Ag3AsS3 (R3c, at 10600 nm, proustite, d31, absolute value, measured relative to d22 of Ag3AsS3) by measurement -> second-harmonic coefficient 10.4 pm/V